formula & method & Young's modulus [GPa] \\
\hline
KMg3AlSi3O10(OH)2 (phlogopite, natural mineral, Slyudyanka) & experiment & 67 \\
Al & experiment & 68 \\
Al2O3 (polycrystal, commercial alumina fibre, axial tension) & experiment & 373 \\
Al0.63Cr0.37N (film, fcc, highly 100-oriented coating on MgO (100)) & experiment & 469 \\
Al2O3 (ceramic, 99.8% Al2O3, 0.2% MgO, 96% dense, 973 K) & experiment & 353 \\
Ti (P63/mmc, alpha, hcp, commercially pure) & experiment & 115 \\
Y & experiment & 66 \\
MoS2 (exfoliated bilayer, from 2D modulus, lowered by defects or interlayer sliding, in the basal plane) & experiment & 200 \\
Al (nominal value, 300 K) & experiment & 70 \\